As measured, K2S(H2O)5 (decomposes easily) is found to have a melting point of 60 °C.